Values from experiment

When Zn8(BO3)3O2(OH)3 (R32) is measured, the unit cell is a = 8.01 Å, c = 17.75 Å.